{"formula": "Dy (P63/mmc, hcp, ferromagnetic to helimagnetic transition)", "source": "experimental", "Curie temperature [K]": 85}
{"formula": "Ba1.0Sr1.0Zn2Fe12O22", "source": "experimental", "Curie temperature [K]": 333}
{"formula": "Zn0.934Co0.066O (film, epitaxial PLD film on (0001) sapphire)", "source": "experimental", "Curie temperature [K]": 300}
{"formula": "La0.8Ca0.2MnO3 (bulk material)", "source": "experimental", "Curie temperature [K]": 190}
{"formula": "LaCoO3 (film, tensile-strained epitaxial film on LSAT(110), onset at 0.1 T)", "source": "experimental", "Curie temperature [K]": 94}
{"formula": "TmFeAl (P63/mmc, MgZn2 type)", "source": "experimental", "Curie temperature [K]": 38}
{"formula": "Co2Ti1.25Al0.75 (Fm-3m, polycrystal, L21 Heusler)", "source": "experimental", "Curie temperature [K]": 155}
{"formula": "Mn1.25Fe0.7P0.45Si0.55", "source": "experimental", "Curie temperature [K]": 322}
{"formula": "EuO (stoichiometric)", "source": "experimental", "Curie temperature [K]": 70}
{"formula": "Tb2(SO4)3(H2O)8", "source": "experimental", "Curie temperature [K]": 0.15}
{"formula": "Ho3Al2 (polycrystal, essentially antiferromagnetic below 11 K)", "source": "experimental", "Curie temperature [K]": 33}
{"formula": "Fe (Im-3m, bcc α)", "source": "experimental", "Curie temperature [K]": 1045}